{"formula": "Ge (light holes)", "source": "experimental", "hole mass [m_e]": 0.045}